## CeRu2Al10 (amorphous, Curie-Weiss fit above 30 K)
Lab-measured results
Curie-Weiss temperature: -20 K

## Nd3Cu4P4O2 (high-temperature fit)
Lab-measured results
Curie-Weiss temperature: -23 K

## La0.7Sr1.3CoO4 (powder, K2NiF4 type, Curie-Weiss fit above 600 K)
Lab-measured results
Curie-Weiss temperature: -100 K

## HoAlO3 (powder, Curie-Weiss fit above 650 K)
Lab-measured results
Curie-Weiss temperature: -109 K

## ErBa2Cu3O6.16 (tetragonal, vacuum annealed, oxygen-deficient)
Lab-measured results
Curie-Weiss temperature: -16 K

## EuO (Fm-3m, rock salt)
Lab-measured results
Curie-Weiss temperature: 74 K

## MnPS3
Lab-measured results
Curie-Weiss temperature: -217 K